U3Ge4 (polycrystal) | lab-measured | Curie temperature 91 K
La0.8Pb0.1Na0.1MnO3 | lab-measured | Curie temperature 247 K
UCuP2 (tetragonal) | lab-measured | Curie temperature 75 K
HoMo6S8 | lab-measured | Curie temperature 0.65 K